[experimental] NH4Br (CsCl type, phase stable -38 to 138 C, for N-H): bond length = 1.025 Å
[experimental] BeCl2 (for Be-Cl): bond length = 2.026 Å
[experimental] YbC2 (I4/mmm, tetragonal CaC2 type, for C-C): bond length = 1.287 Å
[experimental] N3P3F6 (ring bond, for P-N): bond length = 1.57 Å
[experimental] ZnF2(Pb5(CrO4)3SiO4)2 (P-1, hemihedrite, Si-O(14), for Si-O): bond length = 1.64 Å
[experimental] LiNaSO4 (mean over LiO4 tetrahedron, for Li-O): bond length = 1.98 Å
[experimental] SrRuO3 (long in-plane Ru-O(1) bond, for Ru-O): bond length = 1.9876 Å
[experimental] La2Mo2O9 (P213, β, Mo-O(3) bond, partially occupied site, for Mo-O): bond length = 1.734 Å
[experimental] V2O3 (R-3c, corundum, shortest V-V distance parallel to c, for V-V, along c): bond length = 2.7 Å
[experimental] Hg2SO4 (for Hg-Hg): bond length = 2.5 Å
[experimental] La0.8Sr0.2FeO3 (orthorhombic perovskite, Fe-O1 bond, for Fe-O): bond length = 1.9647 Å
[experimental] GdB6 (Pm-3m, CaB6 type, within B6 octahedron, for B-B): bond length = 1.705 Å
[experimental] MgS (Fm-3m, rock salt, for Mg-S): bond length = 2.594 Å
[experimental] MgAl3BSiO9 (Pnma, grandidierite, mean over Al1 site AlO6 octahedron, for Al-O, 873 K): bond length = 1.9076 Å
[experimental] Na2Ru(NO)(OH)(NO2)4 (Ru to nitrosyl N, for Ru-N): bond length = 1.748 Å
[experimental] Ba2BiYO6 (Fm-3m, ordered perovskite, for Y-O): bond length = 2.18 Å
[experimental] Sr (Fm-3m, A1 (cubic closest-packed), for Sr-Sr): bond length = 4.296 Å
[experimental] Cu(N3)2(NH3)2 (Pnma, to ammonia nitrogen, for Cu-N): bond length = 1.99 Å
[experimental] SbCl3 (intramolecular bond in molecular crystal, for Sb-Cl): bond length = 2.36 Å
[experimental] Th2Ni17 (P63/mmc, Th2Ni17 type, shortest Th-Ni distance, for Th-Ni): bond length = 2.79 Å
[experimental] TlS (Tl3+ site, 4-coordinate, for Tl-S): bond length = 2.6 Å
[experimental] NaBr (Fm-3m, NaCl structure, half the experimental lattice constant, for Na-Br): bond length = 2.99 Å
[experimental] CsBi4Te6 (C2/m, average over 9- and 10-coordinated Cs sites, for Cs-Te, 293 K): bond length = 4.025 Å
[experimental] VTe2 (CdX2 type, for V-Te): bond length = 2.67 Å
[experimental] Y0.4Pr0.6Ba2Cu3O7 (orthorhombic, Cu(1)-O(1) bond, for Cu-O): bond length = 1.8618 Å
[experimental] Na8(AlGeO4)6Cl2 (sodalite, for Ge-O): bond length = 1.73 Å
[experimental] Cu7S4 (anilite, Cu(4) site, two bonds, for Cu-S): bond length = 2.33 Å
[experimental] Mg2Si2O6 (Pbca, orthopyroxene, mean of six M1-O bonds, for Mg-O): bond length = 2.078 Å
[experimental] Co2(O2)(NH3)10(SO4)2(H2O)4 (bridging peroxo group, for O-O): bond length = 1.473 Å
[experimental] CaSi2 (I41/amd, CaSi2-II, α-ThSi2 type, shorter bond, 1 per Si; quenched high-pressure phase at ambient pressure, for Si-Si): bond length = 2.299 Å
[experimental] Pb (ccp, for Pb-Pb): bond length = 3.49 Å
[experimental] In2MgO4 (Fd-3m, spinel, for In-O): bond length = 2.25 Å